Measured properties

Experiment gives Be (100 K) a thermal conductivity of 990 W/(m K).

Experiment gives BN (ceramic, hot-pressed, parallel to pressing direction, 1273 K) a thermal conductivity of 12.1 W/(m K).

Experiments find that UN has a thermal conductivity of 12.5 W/(m K).

Experiments find that BeO (298 K) has a thermal conductivity of 249 W/(m K).

Experiments find that Cs8Zn4Sn42 (Pm-3n, clathrate-I, 298 K) has a thermal conductivity of 1.5 W/(m K).

Experiment gives Fe (thermocouple wire, technically pure, 293 K) a thermal conductivity of 75 W/(m K).

Experiment gives Pb (20 K) a thermal conductivity of 56.95 W/(m K).

Experiment gives Ti (P63/mmc, hcp, commercially pure) a thermal conductivity of 17.2 W/(m K).

Experiments find that ZrC (ceramic, pressed and sintered, 2673 K) has a thermal conductivity of 38 W/(m K).

Experiment gives Ti (film, electron-beam evaporated condensate, through thickness, from measured diffusivity) a thermal conductivity of 20.56 W/(m K).

Experiments find that SrTiO3 (La-doped, 300 K) has a thermal conductivity of 11 W/(m K).

Experiment gives BaB2O4 (β, along c) a thermal conductivity of 1.6 W/(m K).